Al2O3 (γ) | measured | Young's modulus 250 GPa
Yb0.35Co4Sb12 (polycrystal, skutterudite, n-type, nanograined, hot-pressed) | measured | Young's modulus 136.9 GPa
Ru (P63/mmc, hcp) | measured | Young's modulus 475.79 GPa
Pd (polycrystal, annealed and rolled) | measured | Young's modulus 121 GPa